Q: What bond length has been measured for Na2Co5Mo4Cl4O16 (C2/m, shortest of several, Co(2) site, for Co-O)?
A: 2.01 Å.

Task: give the experimental result for Nb3As (P42/n, Ti3P type, for Nb-As).
Answer: bond length 2.61 Å